Cs2SnI2Cl2 has a forbidden gap of 2.62 eV. CsZnLaTe3 is known to have a forbidden gap of approximately 2.12 eV.